Values from experiment

Li2B4O7 (tetragonal (4mm)) by measurement -> piezoelectric coefficient e15 0.472 C/m²
Sr0.5Ba0.5Nb2O6 (tetragonal (4mm)) by measurement -> piezoelectric coefficient e15 5.19 C/m²
LiNbO3 (trigonal 3m, 298 K) by measurement -> piezoelectric coefficient e15 3.72 C/m²
ZnO (P63mc, wurtzite) by measurement -> piezoelectric coefficient e15 -0.59 C/m²
BaTiO3 (ceramic, poled, sample II, 298 K) by measurement -> piezoelectric coefficient e15 11.4 C/m²
SiC (α, hexagonal) by measurement -> piezoelectric coefficient e15 0.08 C/m²
Ba0.917Ca0.083TiO3 (ceramic, poled, 298 K) by measurement -> piezoelectric coefficient e15 10.9 C/m²
Ba2NaNb5O15 (orthorhombic, 296 K) by measurement -> piezoelectric coefficient e15 2.8 C/m²
CdSe (P63mc, wurtzite) by measurement -> piezoelectric coefficient e15 -0.138 C/m²
LiTaO3 (trigonal) by measurement -> piezoelectric coefficient e15 2.72 C/m²
CdS (P63mc, wurtzite) by measurement -> piezoelectric coefficient e15 -0.21 C/m²
Pb(Mg0.2167Nb0.4333Ti0.35)O3 (ceramic, poled, derived from measured d and compliances, 298 K) by measurement -> piezoelectric coefficient e15 28 C/m²